Experimental results

Task: give the experimental result for Ta (adiabatic, 293 K).
Answer: elastic constant C12 161 GPa